Experimental results

- BaSO4 (Pnma, barite): density (lab-measured) 4.5 g/cm³
- CuO (298 K): density (lab-measured) 6.3 g/cm³